Values from experiment

In the laboratory, (CaO)3(Al2O3)(CaSO4)3(H2O)31 shows a density of 1.7 g/cm³.
According to lab measurements, PbTe (100 K) has a density of 8.3 g/cm³.
In the laboratory, Pu (β, 423 K) shows a density of 18 g/cm³.
According to lab measurements, Rb3Pt(CN)4(H(SO4)2)0.46(H2O) (triclinic) has a density of 3.2 g/cm³.
In the laboratory, BiIO (tetragonal, 298 K) shows a density of 7.9 g/cm³.
According to lab measurements, Cr3C2 (rhombic) has a density of 6.7 g/cm³.
According to lab measurements, ReBe22 has a density of 3.3 g/cm³.
In the laboratory, CaMg(CO3)2 (R-3, dolomite, natural crystal, specific gravity) shows a density of 2.9 g/cm³.
In the laboratory, CuLa3SiSe7 (hexagonal, calculated from X-ray cell) shows a density of 5.8 g/cm³.
According to lab measurements, BeAl2O4 (orthorhombic, theoretical (full) density) has a density of 3.8 g/cm³.
According to lab measurements, Be2(OH)(BO3) (hambergite) has a density of 2.4 g/cm³.
According to lab measurements, NiTe1.7 (powder) has a density of 7.8 g/cm³.
According to lab measurements, Li3N (P6/mmm, hexagonal) has a density of 1.3 g/cm³.
In the laboratory, Rh2O3 (hexagonal, 298 K) shows a density of 8.2 g/cm³.
In the laboratory, B5H9 (tetragonal) shows a density of 0.76 g/cm³.
According to lab measurements, LiY(PO3)4 (C2/c, 298 K) has a density of 3.1 g/cm³.
In the laboratory, Ba6Ca6Mg(CO3)13 (R-3, benstonite, calculated from X-ray cell) shows a density of 3.7 g/cm³.
According to lab measurements, SiC (4H) has a density of 3.2 g/cm³.
In the laboratory, TiO2 (rutile, synthetic) shows a density of 4.2 g/cm³.
According to lab measurements, Fe2SiO4 (α (olivine), 300 K) has a density of 4.4 g/cm³.
In the laboratory, In2Se3 (α) shows a density of 5.8 g/cm³.
According to lab measurements, ZrSiO4 (zircon, natural gem, golden, Indo-China) has a density of 4.7 g/cm³.
In the laboratory, CuScSi (Pnma, TiNiSi type, X-ray density) shows a density of 4.8 g/cm³.
In the laboratory, Ca6Al2(SO4)3(OH)12(H2O)24 (ettringite) shows a density of 1.8 g/cm³.
In the laboratory, Lu2O3 (Ia-3, Mn2O3 type, 293 K) shows a density of 9.4 g/cm³.
According to lab measurements, S (rhombic α, 293 K) has a density of 2.1 g/cm³.
In the laboratory, Fe0.613Co0.387 shows a density of 8.1 g/cm³.
In the laboratory, ZrN (cubic, 293 K) shows a density of 7.3 g/cm³.
In the laboratory, ZnS (hexagonal, 293 K) shows a density of 4.1 g/cm³.
According to lab measurements, FeTiO3 (ilmenite) has a density of 4.8 g/cm³.
According to lab measurements, TiF2O (cubic) has a density of 3.1 g/cm³.
According to lab measurements, MnTa2O6 (manganotantalite, given as specific gravity) has a density of 8 g/cm³.